The band gap in Pb2As2S5 amounts to about 1.64 eV. Consider AgPbBiSe3, which has a band gap of about 0.48 eV.